Experiment gives NdCo2B2 a Curie-Weiss temperature of 0 K.
Experiments find that MnO (Fm-3m, NaCl type) has a Curie-Weiss temperature of -610 K.
Experiment gives Zn0.8Mn2.2O4 a Curie-Weiss temperature of -600 K.
Experiments find that LiGdO2 has a Curie-Weiss temperature of -5 K.
Experiment gives CsCr0.94Al0.06F4 (P-62m, polycrystal, Curie-Weiss fit above 250 K) a Curie-Weiss temperature of -130 K.
Experiment gives Fe2SiO4 (fayalite) a Curie-Weiss temperature of -37 K.
Experiment gives TmMnO3 (hexagonal, Curie-Weiss fit above the Néel temperature TN1) a Curie-Weiss temperature of -74 K.
Experiment gives UNi2Si2 (I4/mmm, ThCr2Si2 type, along c) a Curie-Weiss temperature of -15 K.
Experiment gives DyRhSi (Pnma, TiNiSi type) a Curie-Weiss temperature of 12 K.
Experiment gives UBi (approximate) a Curie-Weiss temperature of 105 K.
Experiments find that TbRh2Ge2 has a Curie-Weiss temperature of -12 K.
Experiment gives LaCrO3 (Pnma) a Curie-Weiss temperature of -430 K.
Experiments find that EuSe (Fm-3m, NaCl type) has a Curie-Weiss temperature of 8.5 K.
Experiment gives DyTl3 (Pm-3m, AuCu3 type, fit below 200 K) a Curie-Weiss temperature of -20 K.
Experiments find that TbPd2Si2 has a Curie-Weiss temperature of -1 K.
Experiment gives MoS2Eu0.78(NH3)1.7 a Curie-Weiss temperature of 9 K.